Reported measurements

CdTe (cubic, magnitude only) | experimental | piezoelectric coefficient e14 0.034 C/m²
InP (F-43m, zincblende, magnitude only) | experimental | piezoelectric coefficient e14 0.04 C/m²
GaSb (cubic, magnitude only) | experimental | piezoelectric coefficient e14 0.126 C/m²
GaAs (F-43m, zincblende, 77 K) | experimental | piezoelectric coefficient e14 0.157 C/m²
Ga0.1Al0.9PO4 | experimental | piezoelectric coefficient e14 0.17 C/m²
GaP (F-43m, zinc blende) | experimental | piezoelectric coefficient e14 -0.1 C/m²
AlSb (F-43m, zincblende, 300 K) | experimental | piezoelectric coefficient e14 0.068 C/m²
AlPO4 (berlinite) | experimental | piezoelectric coefficient e14 0.13 C/m²
Bi4Ge3O12 (cubic) | experimental | piezoelectric coefficient e14 0.0376 C/m²
Bi12GeO20 | experimental | piezoelectric coefficient e14 1.14 C/m²
GaP (cubic) | experimental | piezoelectric coefficient e14 -0.1 C/m²